## Ca3(PO4)2 (α, 298.15 K)
Experimental results
standard entropy: 241 J/(mol K)

## Ga (298 K)
Experimental results
standard entropy: 40.8 J/(mol K)

## MoOCl4
Experimental results
standard entropy: 202 J/(mol K)

## BaCl2 (298 K)
Experimental results
standard entropy: 125.5 J/(mol K)

## BeBr2 (298 K)
Experimental results
standard entropy: 108 J/(mol K)

## Sc2O3 (298 K)
Experimental results
standard entropy: 77.11 J/(mol K)

## Si (Fd-3m, diamond structure, 298 K)
Experimental results
standard entropy: 18.81 J/(mol K)

## S (rhombic α)
Experimental results
standard entropy: 32 J/(mol K)